Experimental results

composition & method & Néel temperature [K] \\
\hline
NaVS2 (type II, approximate, first-order with structural distortion) & experiment & 50 \\
Eu0.99La0.01TiO3 (polycrystal) & experiment & 5.7 \\
YbV0.97Fe0.03O3 & experiment & 94 \\
CeZn2 & experiment & 7 \\
Ce3Sn7 (Ce3Sn7 type) & experiment & 5.1 \\
Cr0.9823V0.0059Mn0.0118 & experiment & 433 \\
Dy3Ga5O12 (Ia-3d, garnet) & experiment & 0.38 \\
Na8Al6Si6O24 (sodalite, sodium electrosodalite, Na-loaded) & experiment & 54 \\
Pb2CoNbO6 (perovskite) & experiment & 213 \\
CeIn3 (Pm-3m, AuCu3 type, approximate) & experiment & 10 \\
Cr0.75Fe0.25Sb & experiment & 680 \\
LiCr0.8Fe0.2O2 (approximate) & experiment & 40 \\
GdBa2Cu3O7 (Gd moment ordering) & experiment & 2.2 \\
CeRu2Al10 (Cmcm, YbFe2Al10 type, approximate) & experiment & 27 \\
ErSb (NaCl type) & experiment & 3.7 \\
Cr2O3 (R-3c, corundum) & experiment & 312 \\
CrAs (polycrystal) & experiment & 240 \\
Na0.78CoO2 (γ, spin-density-wave transition, possibly phase-separated sample) & experiment & 22 \\
UNiAlH2.3 & experiment & 95 \\
UCu5 (polycrystal) & experiment & 15 \\
FeS (troilite) & experiment & 600 \\
Sr2YRuO6 (ordered perovskite, bulk) & experiment & 26 \\
PrBa2Cu2.92Ga0.08O7 (Pr sublattice ordering, for Pr) & experiment & 10 \\
TbSr2Cu2.69Mo0.31O7 (Tb ordering) & experiment & 5.4 \\